Measured properties

Measurements on Sn2.9Pb0.1Bi2Se6 (orthorhombic) yield a unit cell of a = 21.37 Å, b = 4.19 Å, c = 13.69 Å.
By experiment, one obtains for Sm0.06Ta0.18W0.82O3 (orthorhombic perovskite) a unit cell of a = 5.33 Å, b = 5.38 Å, c = 3.79 Å.
By experiment, one obtains for GaNH4(SO4)2(H2O)12 (Pa-3, alum) a unit cell of a = 12.27 Å.
By experiment, one obtains for CsBr a unit cell of a = 4.29 Å.
By experiment, one obtains for Co2TiO4 (Fd-3m, spinel) a unit cell of a = 8.43 Å.
By experiment, one obtains for EuCl2 (PbCl2 type) a unit cell of a = 4.49 Å, b = 7.5 Å, c = 8.91 Å.
By experiment, one obtains for Sm(OH)2Cl (1s monoclinic) a unit cell of b = 3.81 Å.
By experiment, one obtains for Ag2(VO2)(PO4) a unit cell of a = 12.43 Å, b = 6.3 Å, c = 6.3 Å.
By experiment, one obtains for SrBi2(Ta0.95W0.05)2O9 (ceramic, layered perovskite) a unit cell of a = 5.53 Å, b = 5.52 Å, c = 25.06 Å.
Measurements on Fe3O4 (cF56) yield a unit cell of a = 8.41 Å.
Measurements on SrSnO3 (perovskite, cubic or pseudocubic cell) yield a unit cell of a = 4.03 Å.
By experiment, one obtains for Na2CO3(H2O)10 (soda) a unit cell of a = 12.76 Å, b = 9.01 Å, c = 13.47 Å.